Measured properties

Researchers measured TiC (298.15 K) and found that its standard entropy is 24 J/(mol K).
When AlOOH (boehmite, 298 K) is measured, the standard entropy is 37 J/(mol K).
When Ho2O3 (298 K) is measured, the standard entropy is 158 J/(mol K).
When Co (298 K) is measured, the standard entropy is 30 J/(mol K).
Researchers measured LiH (300 K) and found that its standard entropy is 20 J/(mol K).
Researchers measured UN1.59 (α, 298 K) and found that its standard entropy is 65 J/(mol K).
When Ca3(PO4)2 (beta, 298 K) is measured, the standard entropy is 236 J/(mol K).
Researchers measured CaCO3 (Pnma, aragonite) and found that its standard entropy is 89 J/(mol K).
Researchers measured Sn (Fd-3m, gray, 298 K) and found that its standard entropy is 44 J/(mol K).
When Cu8GeS6 (298 K) is measured, the standard entropy is 579 J/(mol K).
When CaAl2Si2O8 (anorthite, 298.15 K) is measured, the standard entropy is 200 J/(mol K).
Researchers measured AgF(H2O)2 (298 K) and found that its standard entropy is 159 J/(mol K).
When CrO3 (298 K) is measured, the standard entropy is 73 J/(mol K).
When Cu2S (chalcocite, 298.15 K) is measured, the standard entropy is 121 J/(mol K).
When CrSi (298.15 K) is measured, the standard entropy is 42 J/(mol K).
Researchers measured Ta2Si (298 K) and found that its standard entropy is 106 J/(mol K).
When Zr (α, 298 K) is measured, the standard entropy is 39 J/(mol K).
Researchers measured Fe7S8 (298 K) and found that its standard entropy is 486 J/(mol K).
When AsS (P21/c, α, realgar, 298.15 K) is measured, the standard entropy is 63 J/(mol K).
Researchers measured Ho (P63/mmc, hcp, 298 K) and found that its standard entropy is 75 J/(mol K).
Researchers measured CsBO2 (cubic, 298 K) and found that its standard entropy is 105 J/(mol K).
Researchers measured UN (298 K) and found that its standard entropy is 62 J/(mol K).
Researchers measured Ca3Al2Si3O12 (grossular, natural sample, about 3 wt% impurity oxides, 298 K) and found that its standard entropy is 256 J/(mol K).
Researchers measured ZnO (zincite, 298 K) and found that its standard entropy is 43 J/(mol K).
Researchers measured As2S3 (298 K) and found that its standard entropy is 170 J/(mol K).
When Mn (α, 298 K) is measured, the standard entropy is 32 J/(mol K).
When CF0.237 (fluorine-intercalated graphite, 298 K) is measured, the standard entropy is 11 J/(mol K).
When SrCl2 (cubic, 298 K) is measured, the standard entropy is 115 J/(mol K).
Researchers measured Ca (Fm-3m, fcc (A1), 298 K) and found that its standard entropy is 42 J/(mol K).
When LiF (cubic) is measured, the standard entropy is 36 J/(mol K).
When NH4NO3 (solid, 298 K) is measured, the standard entropy is 151 J/(mol K).
When LaCl3 (hexagonal) is measured, the standard entropy is 138 J/(mol K).